Values from experiment

composition, source, refractive index
"CaMg0.7Fe0.3(SiO3)2 (at 589 nm, salite (monoclinic pyroxene), least principal value)", lab-measured, 1.685
ZnS (at 10000 nm), lab-measured, 2.23
"La2O3 (film, visible, wavelength not stated; laser-assisted deposition)", lab-measured, 1.7
"Ge (amorphous, film, evaporated, low-energy (long-wavelength) limit)", lab-measured, 4
"BN (at 712.5 nm, cubic, 300 K)", lab-measured, 2.097
"Na2SO4(H2O)10 (at 589.3 nm, mirabilite, birefringent)", lab-measured, 1.398
"Fe2(SO4)3(H2O)7 (at 589 nm, middle principal value)", lab-measured, 1.586
"Mg0.6Fe0.4SiO3 (at 589 nm, orthopyroxene, least principal value)", lab-measured, 1.715
"Si (polycrystal, at 193 nm, polysilicon)", lab-measured, 0.97
"CaSi2Al2O8(H2O)4 (at 589 nm, gismondite, greatest principal value)", lab-measured, 1.5484
"Ca3MgSi2O8 (at 589 nm, merwinite, greatest principal value)", lab-measured, 1.724
"ZnO (at 589 nm, hexagonal, along c, 298 K)", lab-measured, 2.029